Measured properties

Measurements on BiAsO4 (I41/a, H0_4 type) yield a unit cell of a = 5.09 Å, c = 11.71 Å.

By experiment, one obtains for Ge2Ni7Zn6 (Fd-3m, filled Ni2Ti type) a unit cell of a = 11.47 Å.

By experiment, one obtains for Rb0.33MoO3 (monoclinic red bronze) a unit cell of a = 14.81 Å, b = 7.73 Å, c = 6.41 Å.

By experiment, one obtains for YAlO3 (orthorhombic) a unit cell of a = 5.18 Å, b = 5.33 Å, c = 7.37 Å.

Measurements on Nb3Cl8 (P-3m1, hexagonal) yield a unit cell of a = 6.74 Å, c = 12.27 Å.

Measurements on CaVO3 (orthorhombic perovskite) yield a unit cell of a = 5.33 Å, b = 5.35 Å, c = 7.55 Å.

By experiment, one obtains for Ca3Al2(OH)12 (Ia-3d, hydrogarnet, cubic) a unit cell of a = 12.56 Å.

Measurements on CdDy4S7 (monoclinic) yield a unit cell of a = 12.86 Å, b = 3.84 Å, c = 11.5 Å.

Measurements on K4C60 (powder, body-centered tetragonal) yield a unit cell of a = 11.89 Å, c = 10.77 Å.

By experiment, one obtains for K2CdFe(NO2)6 a unit cell of a = 10.15 Å.

By experiment, one obtains for CoSO4(H2O)6 a unit cell of a = 10.03 Å, b = 7.23 Å, c = 24.26 Å.

Measurements on IrB1.1 (I41/amd, α-ThSi2 type, approximate composition) yield a unit cell of a = 2.81 Å.

Measurements on Bi2Fe4O9 (powder, secondary phase, calcined at 840 C) yield a unit cell of a = 7.96 Å, b = 8.44 Å, c = 6 Å.

By experiment, one obtains for Co (hexagonal) a unit cell of a = 2.5 Å, c = 4.06 Å.

By experiment, one obtains for Au0.47Mn0.53 (cubic, 47 at.% Au, 442 K) a unit cell of a = 3.21 Å.

By experiment, one obtains for NpCl4 (I41/amd, ThCl4 type, body-centred tetragonal) a unit cell of a = 8.25 Å, c = 7.46 Å.

By experiment, one obtains for LiNiO2 (R-3m, α-NaFeO2 type) a unit cell of a = 2.88 Å, c = 14.19 Å.

By experiment, one obtains for LaHg2 (P6/mmm, C32) a unit cell of a = 4.96 Å, c = 3.64 Å.

By experiment, one obtains for CoP (B31) a unit cell of a = 5.06 Å, b = 3.27 Å, c = 5.58 Å.

By experiment, one obtains for ErPdSn (P-62m, Fe2P type) a unit cell of a = 7.43 Å, c = 3.94 Å.

Measurements on Mg2Si (Fm-3m, antifluorite, 298 K) yield a unit cell of a = 6.34 Å.

Measurements on NH4Sb2F7 (monoclinic) yield a unit cell of a = 12.38 Å, b = 6.59 Å, c = 8.68 Å.

By experiment, one obtains for SnAs (cubic) a unit cell of a = 5.69 Å.

Measurements on LiFeO2 (I41/amd, α, ordered tetragonal, annealed at 570 C) yield a unit cell of a = 4.06 Å, c = 8.76 Å.